[experimental] NaDyF4 (P-6, hexagonal, low-temperature): unit cell = a = 5.99 Å, c = 3.55 Å
[experimental] Nb0.25Ti0.75 (Im-3m, polycrystal, bcc, cold-worked wire, quenched from 1100 C): unit cell = a = 3.28 Å
[experimental] C (P63mc, graphite, hexagonal): unit cell = a = 2.46 Å, c = 6.7 Å
[experimental] TiCo2 (Fd-3m, MgCu2 type (C15)): unit cell = a = 6.69 Å